- FeO(OH) (goethite, white light, natural mineral, mean value): reflectance (experimental) 17 %
- FeS2 (marcasite, white light (3050 K source), relative to pyrite 54.5%, mean over orientations, 298 K): reflectance (experimental) 52 %
- MoS2 (at 600 nm, molybdenite, minimum): reflectance (experimental) 20 %
- Au (at 546 nm, native gold): reflectance (experimental) 72 %
- MoS2 (at 640 nm, molybdenite, R2, higher of two polarisations): reflectance (experimental) 46 %
- Cu3BiS3 (P212121, at 400 nm, wittichenite, R2, maximum polarisation): reflectance (experimental) 37 %
- Ag2Te (P21/c, at 400 nm, hessite, R2 polarisation): reflectance (experimental) 44 %
- FeSb2S4 (at 400 nm, berthierite, R1, polished section): reflectance (experimental) 33 %
- Ni (at 590 nm, mean reflectance): reflectance (experimental) 62 %
- As (R-3m, at 700 nm, native arsenic, A7 rhombohedral, R2, higher of two polarised values): reflectance (experimental) 53 %
- Fe9S10 (at 546 nm, pyrrhotite, hexagonal, in the basal plane): reflectance (experimental) 34 %
- HgS (at 546 nm, cinnabar, in the basal plane): reflectance (experimental) 25 %
- W (at 2000 nm, polished): reflectance (experimental) 85 %
- Cu2S (at 400 nm, chalcocite (monoclinic, pseudo-orthorhombic)): reflectance (experimental) 37 %
- TlFe2S3 (at 700 nm, picotpaulite, R2, higher reflectance of polished section): reflectance (experimental) 38 %
- Fe2O3 (R-3c, at 625 nm, hematite, mean of natural grains, unpolarised, specular): reflectance (experimental) 26 %
- Cu3AsS4 (at 546 nm, luzonite, in air, R2 (higher reflectance polarisation), natural mineral): reflectance (experimental) 27 %
- Au (film, at 410 nm): reflectance (experimental) 41 %
- NiAs3 (Im-3, chloanthite, red light): reflectance (experimental) 50 %
- Ag3Mn2Pb4Sb7As4S24 (P21/c, at 652.3 nm, oyonite, Rmax, polarized, in air): reflectance (experimental) 36 %
- Fe (at 625 nm, mean of natural iron samples, polished section): reflectance (experimental) 54 %
- Fe3S4 (Fd-3m, at 700 nm, greigite): reflectance (experimental) 39 %
- AgPb4Sb4S10 (at 420 nm, zoubekite, R1, anisotropic section): reflectance (experimental) 39 %
- Al (at 280 nm): reflectance (experimental) 92 %
- Ni9Sb2S8 (P4/mmm, at 400 nm, tučekite, R1, polished section, natural mineral with minor Fe, Co): reflectance (experimental) 38 %
- Al (at 619.9 nm, 298 K): reflectance (experimental) 91 %
- Cu (film, at 400 nm, freshly evaporated): reflectance (experimental) 48 %
- FeS2 (Pnnm, at 700 nm, marcasite, R2, higher of two polarisations, polished section): reflectance (experimental) 51 %
- Zn (at 5240 nm, cast): reflectance (experimental) 97 %
- Pt7Cu (Fm-3m, at 546 nm, kitagohaite, Ca7Ge type): reflectance (experimental) 67 %
- CaSO4 (at 22000 nm, anhydrite, along b): reflectance (experimental) 3.2 %
- ZnS (F-43m, at 546 nm, sphalerite): reflectance (experimental) 17 %